Researchers measured Y3Fe4.98Si0.02O12 (garnet, 293 K) and found that its magnetic anisotropy constant is -0.00045 MJ/m³. When MgFe2O4 (spinel, partly inverted, 10% of Mg on A sites, 293 K) is measured, the magnetic anisotropy constant is -0.0025 MJ/m³. When Fe (Im-3m, α, 298 K) is measured, the magnetic anisotropy constant is 0.05 MJ/m³. When FePt (P4/mmm, film, L1_0, Fe/Fe30.5Pt69.5 multilayer annealed at 750 C) is measured, the magnetic anisotropy constant is 2.8 MJ/m³. When Pr2Fe14B (P42/mnm, 4.2 K) is measured, the magnetic anisotropy constant is 24 MJ/m³. When Ba2Fe30O46 (X-type hexagonal ferrite, 293 K) is measured, the magnetic anisotropy constant is 0.14 MJ/m³. Researchers measured MnBi (298 K) and found that its magnetic anisotropy constant is 0.9 MJ/m³. When Co0.0755Mg0.75Mn0.53Fe1.71O4.0355 (Fd-3m, spinel, K1, 88 K) is measured, the magnetic anisotropy constant is 0.094 MJ/m³. When Fe0.25Co0.25Ni0.50 (Fm-3m, fcc, K1; alloy percentages not stated as at.% or wt.%, 478 K) is measured, the magnetic anisotropy constant is 0.00038 MJ/m³. When Fe2.9Ti0.1O4 (Fd-3m, inverse spinel, peak value, composition approximate) is measured, the magnetic anisotropy constant is -0.025 MJ/m³. When Fe0.10Co0.30Ni0.60 (Fm-3m, fcc, K1; alloy percentages not stated as at.% or wt.%, 476 K) is measured, the magnetic anisotropy constant is -0.0018 MJ/m³. When CoPt (L1_0, uniaxial constant Ku, 298 K) is measured, the magnetic anisotropy constant is 4.9 MJ/m³. Researchers measured Fe0.3Ni0.7 (fcc, K1; nominal composition, 287 K) and found that its magnetic anisotropy constant is 0.00068 MJ/m³. Researchers measured NdFe11TiN1.5 (I4/mmm, ThMn12 type, 298 K) and found that its magnetic anisotropy constant is 4.7 MJ/m³. Researchers measured YFe10.5V1.5 (I4/mmm, ThMn12 type, 298 K) and found that its magnetic anisotropy constant is 1.1 MJ/m³. When Ga0.92Mn0.08As (cubic) is measured, the magnetic anisotropy constant is 0.002 MJ/m³. When Fe (Im-3m, bcc, magnitude of K1, hard axis [111]) is measured, the magnetic anisotropy constant is 0.048 MJ/m³. When MgFe2O4 (Fd-3m, inverse spinel, 298 K) is measured, the magnetic anisotropy constant is -0.003 MJ/m³. When Y2Co17 (R-3m, Th2Zn17 type) is measured, the magnetic anisotropy constant is -0.34 MJ/m³. Researchers measured Co17Gd2 (298 K) and found that its magnetic anisotropy constant is -0.5 MJ/m³. Researchers measured NiFe2O4 (90 K) and found that its magnetic anisotropy constant is -0.011 MJ/m³. When Bi3Fe5O12 (film, garnet, cubic K1, epitaxial (001) film on GSGG) is measured, the magnetic anisotropy constant is -0.00036 MJ/m³. Researchers measured Fe0.875Ga0.125 and found that its magnetic anisotropy constant is 0.055 MJ/m³. Researchers measured Fe2.9Ti0.10O4 (80 K) and found that its magnetic anisotropy constant is 0.0023 MJ/m³. Researchers measured NiO (antiferromagnet, extrapolated to 0 K, 0 K) and found that its magnetic anisotropy constant is 0.5 MJ/m³. When BaFe18O27 (hexagonal, K1, 77 K) is measured, the magnetic anisotropy constant is 0.43 MJ/m³. When Fe (Im-3m, bcc, 77 K) is measured, the magnetic anisotropy constant is 0.056 MJ/m³. When Gd3Fe5O12 (K1, 298 K) is measured, the magnetic anisotropy constant is -0.0005 MJ/m³. Researchers measured Fe0.25Co0.25Ni0.5 (K1; composition in %, 473 K) and found that its magnetic anisotropy constant is 0.0004 MJ/m³. When Fe3O4 (298 K) is measured, the magnetic anisotropy constant is -0.013 MJ/m³. When Gd22Tb4Fe74 (amorphous, film, uniaxial constant Ku) is measured, the magnetic anisotropy constant is 0.04 MJ/m³. When Gd2Fe14B (K1, 290 K) is measured, the magnetic anisotropy constant is 0.8 MJ/m³.